Values from experiment

By experiment, one obtains for AgCl (295 K) a pressure derivative of the bulk modulus of 6.9.

Measurements on Fe (P63/mmc, hcp, extrapolated to zero pressure from high-pressure data, 298 K) yield a pressure derivative of the bulk modulus of 5.

Measurements on NH4Al(SO4)2(H2O)12 (adiabatic modulus, 298 K) yield a pressure derivative of the bulk modulus of 1.48.

By experiment, one obtains for Mg1.81Fe0.19SiO4 (Pnma, olivine, natural San Carlos olivine, up to 3 GPa) a pressure derivative of the bulk modulus of 4.6.

By experiment, one obtains for MgO (adiabatic bulk modulus) a pressure derivative of the bulk modulus of 3.85.

By experiment, one obtains for Am (P63/mmc, dhcp) a pressure derivative of the bulk modulus of 5.6.

Measurements on Sc2O3 yield a pressure derivative of the bulk modulus of 7.

By experiment, one obtains for Si a pressure derivative of the bulk modulus of 4.24.

By experiment, one obtains for InSb (F-43m, zincblende) a pressure derivative of the bulk modulus of 4.88.

Measurements on Fe0.94O yield a pressure derivative of the bulk modulus of 4.9.

Measurements on HCl (solid) yield a pressure derivative of the bulk modulus of 8.6.

Measurements on Li (295 K) yield a pressure derivative of the bulk modulus of 3.56.

By experiment, one obtains for Cu (Fm-3m, fcc) a pressure derivative of the bulk modulus of 5.2.

By experiment, one obtains for TiO2 (I41/amd, anatase) a pressure derivative of the bulk modulus of 4.5.

By experiment, one obtains for CsI (286 K) a pressure derivative of the bulk modulus of 5.457.

Measurements on CaGeO3 yield a pressure derivative of the bulk modulus of 6.1.

By experiment, one obtains for CaF2 (fluorite, isothermal, 194.15 K) a pressure derivative of the bulk modulus of 4.693.

Measurements on MgO yield a pressure derivative of the bulk modulus of 4.2.

By experiment, one obtains for GeO2 (P42/mnm, rutile, adiabatic) a pressure derivative of the bulk modulus of 6.2.

Measurements on GeO2 (quartz) yield a pressure derivative of the bulk modulus of 6.8.

Measurements on CaF2 (298 K) yield a pressure derivative of the bulk modulus of 5.5.

Measurements on NaCl (NaCl structure, from pressure derivatives of single-crystal elastic constants) yield a pressure derivative of the bulk modulus of 5.274.

Measurements on Fe2O3 (R-3c, hematite) yield a pressure derivative of the bulk modulus of 4.5.

By experiment, one obtains for NaI (Fm-3m, rock salt, adiabatic modulus, 298 K) a pressure derivative of the bulk modulus of 5.48.